Experimental results

| formula | standard entropy [J/(mol K)], experimental |
|---|---|
| SiO2 (C2/c, coesite, assessed for consistency with phase equilibria, 298 K) | 39.42 |
| UO2Cl2 (orthorhombic, 298 K) | 150.6 |
| P4S3 (298 K) | 200.8 |
| BN (298 K) | 14.32 |
| Ag (native silver, 298 K) | 42.55 |
| UO2Cl2 (orthorhombic, 298 K) | 151 |
| NH4F (solid, 298 K) | 72 |
| MgWO4 (P2/c, monoclinic, 298.15 K) | 101.17 |
| Ni0.4Zn0.6Fe2O4 | 149.8 |
| Se (298 K) | 42.258 |
| Bi2Se3 (298 K) | 240 |
| N2O5 (solid, 298 K) | 178 |